compound, source, formation enthalpy [kJ/mol]
TlF (298 K), measured, -325
Mg2Sn, measured, -81
"MgSO3(H2O)6 (hexagonal, 298 K)", measured, -2820
Na2O2 (298 K), measured, -531
Dy2O3 (from heat of combustion of Dy metal), measured, -1860
Pr2O3, measured, -1810
La(OH)3, measured, -1420
CoF3, measured, -791
"Rb2SeO4 (powder, 298.15 K)", measured, -1120
"Ag2S (α, 298.15 K)", measured, -33
KAl(SO4)2(H2O)3 (298.15 K), measured, -3380
Ca4Al2Fe2O10 (293 K), measured, -5090
MgFe2O4 (298 K), measured, -1430
"H3PO4 (relative to red phosphorus, 298 K)", measured, -1260
"KF (Fm-3m, NaCl type)", measured, -569
"KMg3(AlSi3O10)F2 (phlogopite, 298.15 K)", measured, -6390
K3PO4 (298.15 K), measured, -1950
Ca3(PO4)2 (monoclinic), measured, -4100
LiCl(H2O) (298 K), measured, -712
CuSO4 (orthorhombic), measured, -771
RhH0.5 (298 K), measured, 5
CdI2(NH3)6, measured, -813
Pb(NO3)2(NH3)6, measured, -978
K2O (298 K), measured, -365
"KMg3AlSi3O10(OH)2 (phlogopite, 298.15 K)", measured, -6210
"CaF2 (fluorite, 298 K)", measured, -1210
"Fe2Si2O6 (Pbca, ferrosilite, 298 K)", measured, -2390
SeO2 (298 K), measured, -230
"SiO2 (quartz, 298 K)", measured, -911
"P4O10 (orthorhombic, 298 K)", measured, -3040
"Ca(OH)2 (portlandite, 298 K)", measured, -985
CoS (298 K), measured, -86